Laboratory data

formula & method & pressure slope of the gap [meV/GPa] \\
\hline
InP (1.3e+19 carriers per cm³, direct gap, n-type, linear coefficient of quadratic fit, photoluminescence, 298 K) & experiment & 87 \\
InP (direct) & experiment & 80 \\
InAs & experiment & 98 \\
GaAs (direct gap at Gamma, photoluminescence and PL excitation) & experiment & 107 \\
Ge (indirect, L1 conduction minimum, initial slope, p-n junctions under pressure) & experiment & 50 \\
Pb0.8Sn0.2Te (V-doped, approximate) & experiment & -74 \\
GaAs & experiment & 120 \\
ZnSe (direct E0 gap, linear coefficient) & experiment & 70 \\
In0.53Ga0.47As (direct gap, photoluminescence, 80 K) & experiment & 110 \\
CdTe (electroreflection) & experiment & 79 \\
GaAs (direct gap, linear term of quadratic fit, from near-band-edge emission, photoluminescence, 10 K) & experiment & 122 \\
Ge (indirect, valence band to L minimum) & experiment & 50 \\
GaP & experiment & -17 \\
GaN (near-gap exciton shift, hydrostatic, hydrostatic pressure experiments) & experiment & 39 \\
GaN (film, homoepitaxial, at zero pressure, A exciton shift plus binding-energy correction, reflectance, 10 K) & experiment & 43 \\
GaAs (direct gap, approximate) & experiment & 120 \\
GaAs (direct gap E0, linear term of quadratic fit) & experiment & 108 \\
BaWO4 (I41/a, scheelite, direct gap) & experiment & 8.9 \\
TlSe (TlSe type, indirect gap, optical absorption) & experiment & -200 \\
Ge & experiment & 51 \\
SiC (F-43m, 3C, reanalysed experimental data, absorption edge) & experiment & -3.4 \\
InP & experiment & 91 \\
Te (trigonal, light polarized perpendicular to c, direct, at zero pressure, optical absorption edge, in the basal plane) & experiment & -220 \\
CdTe (direct) & experiment & 80 \\